Values from experiment

formula, source, linear thermal expansion coefficient [10⁻⁶/K]
Mo (413 K), experimental, 5.2
"GaPO4 (GaPO-34, CHA-type, along b, 260 to 460 K)", experimental, 2.15
"UN (Fm-3m, NaCl type, mean up to 1270 K)", experimental, 9.3
"W (bcc, worked, 273 to 773 K)", experimental, 4.98
"V (99.8% pure, 293 K)", experimental, 8.7
"Al2O3 (polycrystal, commercial Nextel 610 fibre)", experimental, 8
"NiF2 (P42/mnm, rutile, along c, 843 K)", experimental, 14.8
"ZrC (ceramic, mean up to the stated temperature)", experimental, 7.6